Reported measurements

As measured, Na2O (298 K) is found to have a standard entropy of 73.3 J/(mol K).

FeCl2(H2O)4 (monoclinic, 298 K) was studied experimentally, and its standard entropy equals 245.6 J/(mol K).

Tb (298 K) was studied experimentally, and its standard entropy equals 73.22 J/(mol K).

Al2SiO5 (P-1, kyanite, assessed for consistency with phase equilibria, 298 K) was studied experimentally, and its standard entropy equals 82.43 J/(mol K).

As measured, AlF3 (α, 298 K) is found to have a standard entropy of 66.52 J/(mol K).

Cu2S (α) was studied experimentally, and its standard entropy equals 120.92 J/(mol K).

BeAl2O4 (orthorhombic, 298 K) was studied experimentally, and its standard entropy equals 66.3 J/(mol K).

Ga (orthorhombic, 298 K) was studied experimentally, and its standard entropy equals 40.9 J/(mol K).

BeF2 (298 K) was studied experimentally, and its standard entropy equals 53 J/(mol K).

As measured, CaMgSiO4 (Pnma, monticellite, 298 K) is found to have a standard entropy of 108.1 J/(mol K).

Se (black hexagonal) was studied experimentally, and its standard entropy equals 42.4 J/(mol K).

CaUO4 (rhombohedral, 298.15 K) was studied experimentally, and its standard entropy equals 121.1 J/(mol K).

As measured, PdO (298 K) is found to have a standard entropy of 38.94 J/(mol K).

As measured, Co2B (298 K) is found to have a standard entropy of 59.9 J/(mol K).

ZnO (298 K) was studied experimentally, and its standard entropy equals 43.53 J/(mol K).

Ag2SO3 was studied experimentally, and its standard entropy equals 158.16 J/(mol K).

As measured, Mn (I-43m, α, 298 K) is found to have a standard entropy of 32 J/(mol K).

As measured, KF(H2O)2 (Pmc21, orthorhombic, 298 K) is found to have a standard entropy of 150.6 J/(mol K).

Fe7Se8 (α, 298 K) was studied experimentally, and its standard entropy equals 613.8 J/(mol K).

S (298 K) was studied experimentally, and its standard entropy equals 32 J/(mol K).

As measured, Re (298 K) is found to have a standard entropy of 37 J/(mol K).

As measured, AlH3 (hexagonal, 298.15 K) is found to have a standard entropy of 30 J/(mol K).

C (Fd-3m, diamond, 298 K) was studied experimentally, and its standard entropy equals 2.3 J/(mol K).

As measured, NaCl (298 K) is found to have a standard entropy of 71.97 J/(mol K).